The gap is 3.2 eV for Sr₃Ti₂O₇ and 0 eV for TiGa₃.